Experimental results

Tb2Ni2Al (Mo2NiB2 type) by measurement -> unit cell a = 5.396 Å, b = 8.344 Å, c = 4.203 Å
Cd3Sb2 (monoclinic, metastable phase) by measurement -> unit cell a = 7.21 Å, b = 13.54 Å, c = 6.17 Å
K3NiF6 (cubic) by measurement -> unit cell a = 8.44 Å
AgNCO (cyanate, monoclinic, 298 K) by measurement -> unit cell a = 5.47 Å, b = 6.37 Å, c = 3.42 Å
YBa2Cu2.82Ga0.18O6.94 (tetragonal 1-2-3) by measurement -> unit cell a = 3.864 Å, c = 11.67 Å
GdCo1.33Sn4.33 (PrRh1.33Sn4.33 type) by measurement -> unit cell a = 9.518 Å
Th2Se3 (Sb2S3 type) by measurement -> unit cell a = 11.34 Å, b = 11.57 Å, c = 4.27 Å
Cd0.6Fe1.4SnS4 by measurement -> unit cell a = 10.51 Å
CoAs (B31) by measurement -> unit cell a = 5.263 Å, b = 3.457 Å
CePt3 (Pm-3m, ordered Cu3Au type) by measurement -> unit cell a = 4.162 Å
Ba(Cd0.33Ta0.67)O3 (perovskite) by measurement -> unit cell a = 4.167 Å
Cd2GaTe3Br (cubic) by measurement -> unit cell a = 6.284 Å